Laboratory data

[experimental] Zn (300 K): resistivity = 6.14 μΩ cm
[experimental] Al (Fm-3m, fcc, 293 K): resistivity = 2.78 μΩ cm
[experimental] Pt: resistivity = 9.98 μΩ cm
[experimental] NiSi: resistivity = 14 μΩ cm
[experimental] Zr (hcp, 298 K): resistivity = 41.7 μΩ cm
[experimental] Cr (Im-3m, bcc, 293 K): resistivity = 14 μΩ cm
[experimental] Pt (conductivity, approximate value): resistivity = 10.6 μΩ cm
[experimental] Fe (electrical conductivity, 273 K): resistivity = 8.93 μΩ cm
[experimental] Ag0.9Pd0.1: resistivity = 5.8 μΩ cm
[experimental] Tb (293 K): resistivity = 116 μΩ cm
[experimental] Pr (dhcp, 298 K): resistivity = 68 μΩ cm
[experimental] Pt (ideally pure element, intrinsic part, 200 K): resistivity = 6.76 μΩ cm
[experimental] C16AsF5 (second-stage graphite intercalation compound, electrical conductivity, peak value versus intercalation, in the basal plane): resistivity = 1.59 μΩ cm
[experimental] TiB2 (approximate value): resistivity = 13 μΩ cm
[experimental] Al (polycrystal, 99.992% pure, H111 sheet, normal temperature): resistivity = 2.68 μΩ cm
[experimental] Au (293 K): resistivity = 2.1 μΩ cm
[experimental] CrSi (298 K): resistivity = 143 μΩ cm
[experimental] W (150 K): resistivity = 2.09 μΩ cm
[experimental] Ce3S4 (298 K): resistivity = 500 μΩ cm
[experimental] Ti0.898Sn0.102 (polycrystal, quenched from 1300 C, 298 K): resistivity = 169 μΩ cm
[experimental] Zr (commercially pure, grade 702, 298 K): resistivity = 39.7 μΩ cm
[experimental] Ag (approximate value, technical metal, 293 K): resistivity = 1.6 μΩ cm
[experimental] CuAl (C2/m): resistivity = 11.4 μΩ cm
[experimental] Ag0.889Mn0.111 (293 K): resistivity = 14 μΩ cm